ferric titanate
Band gap: 2.2 eV

iron thiosilicate
Band gap: 1.54 eV